composition, source, refractive index
LiAl5O8 (at 589 nm), lab-measured, 1.7
GaN (at 500 nm), lab-measured, 2.5
"SrLaOH(CO3)2(H2O) (at 589 nm, greatest principal value)", lab-measured, 1.7
"Ca2FeMn3Si6O18 (at 589 nm, least principal value)", lab-measured, 1.7
"TlCl (at 436 nm, 298 K)", lab-measured, 2.4
SiC (at 400 nm), lab-measured, 2.7
"Na4Ca(PO3)6 (at 589 nm, greatest principal value)", lab-measured, 1.6
"SiO2 (amorphous, at 587.6 nm, fused silica)", lab-measured, 1.5
"Mg2B2O5 (at 589 nm, suanite, biaxial crystal)", lab-measured, 1.6
"Nb2O5 (film, at 550 nm, sputtered film)", lab-measured, 2.2
"SrCO3 (at 589 nm, strontianite, natural, 0.5 wt% BaO, 0.3 wt% CaO, least principal value)", lab-measured, 1.5
"LiH2PO3 (at 1064 nm, greatest principal value)", lab-measured, 1.5
LiNbO3 (at 700 nm), lab-measured, 2.3
"(NH4)2ZnCl4 (at 589 nm, greatest principal value)", lab-measured, 1.6
"MgH2 (at 589 nm, middle principal value)", lab-measured, 1.9
"Ba2NaNb5O15 (at 632.8 nm, middle principal value)", lab-measured, 2.3
"NH4Cl (solid, extrapolated to infinite wavelength)", lab-measured, 1.6
"K2Ca(CO3)2 (at 589 nm, along c)", lab-measured, 1.5
CaF2 (visible spectrum), lab-measured, 1.4
"Hg2Cl2 (at 535 nm, calomel, in the basal plane)", lab-measured, 2
"NaAl(SO4)2(H2O)6 (at 589 nm, tamarugite, Tierra Amarilla sample, greatest principal value)", lab-measured, 1.5
"CuUO4(H2O)2 (at 589 nm, greatest principal value)", lab-measured, 1.8
"CdSe (at 800 nm, hexagonal, 6mm, in the basal plane)", lab-measured, 2.6
"ZrO2 (film, evaporated at 6.5e-3 Pa, substrate 30 C)", lab-measured, 1.8